Measured properties

- GaP (listed as (light) hole mobility, 298 K): hole mobility (experimental) 100 cm²/(V s)
- ZnGeP2 (2.5e+10 carriers per cm³, chalcopyrite, p-type, Au-doped, Hall, 300 K): hole mobility (experimental) 30 cm²/(V s)
- C60 (film, fullerene, oxygen-free, drift, 298 K): hole mobility (experimental) 0.0001 cm²/(V s)
- CdS (P63mc, wurtzite, 300 K): hole mobility (experimental) 50 cm²/(V s)